Experimental results

composition & method & refractive index \\
\hline
NaAlSi5O12(H2O)3 (at 589 nm, mordenite, greatest principal value) & experiment & 1.478 \\
Al2O3 (at 58377 nm, sapphire, in the basal plane) & experiment & 3.2018 \\
CsNiF3 (at 589 nm, greatest principal value) & experiment & 1.5102 \\
K5P3O10 (at 589 nm, in the basal plane) & experiment & 1.52 \\